Laboratory data

Task: give the experimental result for C0.88H0.12 (amorphous, film, a-C:H, r.f. plasma from benzene, 300 V bias, sp3/sp2 0.4).
Answer: density 1.85 g/cm³

Q: What density has been measured for CaSnSiO5 (malayite)?
A: 4.3 g/cm³.

Task: give the experimental result for Pb11CrO16 (santanaite).
Answer: density 9.16 g/cm³

Task: give the experimental result for K2Mg(SO4)2(H2O)6 (schönite).
Answer: density 2.03 g/cm³

Q: What density has been measured for NaCl (293 K)?
A: 2.1644 g/cm³.

Task: give the experimental result for B4C (ceramic, commercial armor ceramic).
Answer: density 2.51 g/cm³

Q: What density has been measured for MnOOH (manganite (γ))?
A: 4.3 g/cm³.

Q: What density has been measured for AlPO4(H2O)2 (metavariscite, specific gravity of mineral)?
A: 2.54 g/cm³.

Task: give the experimental result for NaU2(PO4)3 (Cc, monoclinic).
Answer: density 5.727 g/cm³

Q: What density has been measured for YAlO3 (perovskite)?
A: 5.35 g/cm³.

Task: give the experimental result for OsB1.1 (hexagonal, theoretical density).
Answer: density 16.32 g/cm³

Q: What density has been measured for NdMn2O5 (Pbam)?
A: 5.98 g/cm³.

Q: What density has been measured for Co(NH3)6I3 (Fm-3m)?
A: 2.63 g/cm³.

Q: What density has been measured for Mn (γ, face-centered cubic, 1373 K)?
A: 6.37 g/cm³.

Task: give the experimental result for Fe0.938Si0.062 (3.2 wt% Si, grain-oriented alloy).
Answer: density 7.65 g/cm³

Task: give the experimental result for Cu (extrapolated to 0 K, 0 K).
Answer: density 9.018 g/cm³

Q: What density has been measured for U (natural uranium)?
A: 18.9 g/cm³.

Task: give the experimental result for Ti (polycrystal, annealed).
Answer: density 4.5 g/cm³

Q: What density has been measured for Ca3Cr2(SiO4)3 (Ia-3d, garnet, specific gravity calculated from unit cell)?
A: 3.85 g/cm³.

Q: What density has been measured for ZnO (P63mc, wurtzite, given as specific gravity)?
A: 5.68 g/cm³.

Q: What density has been measured for (MgO)1(Al2O3)4.00 (spinel, 91.0 wt% Al2O3)?
A: 3.625 g/cm³.

Task: give the experimental result for SrAl3(AsO4)(SO4)(OH)6 (R-3m, kemmlitzite, X-ray density).
Answer: density 3.57 g/cm³

Q: What density has been measured for V2C?
A: 5.75 g/cm³.

Task: give the experimental result for Ta5Si3 (given as specific gravity).
Answer: density 13.06 g/cm³